Measured properties

formula, source, resistivity [μΩ cm]
Cu0.9784Ni0.0216 (solid solution), measured, 5
"Cu0.7Zn0.3 (brass, nominal 70/30 composition, 293 K)", measured, 6.08
"Au (bulk, 300 K)", measured, 2.2
Mg (pure), measured, 4.47